Ge (film, at 400 nm) by measurement -> reflectance 52 %
Cd (at 9380 nm, cast) by measurement -> reflectance 98 %
Ag (at 800 nm, polished, fresh surface) by measurement -> reflectance 99 %
Cr (at 188 nm, polished surface) by measurement -> reflectance 33 %
FeSbS (at 546 nm, gudmundite, R2, higher principal reflectance, in air) by measurement -> reflectance 57 %
CuInSe2 (at 1550 nm, 77 K) by measurement -> reflectance 24 %
CuNiSbS3 (P212121, at 640 nm, lapieite, R2, polished section) by measurement -> reflectance 37 %
Cr (Im-3m, at 500 nm, bcc) by measurement -> reflectance 70 %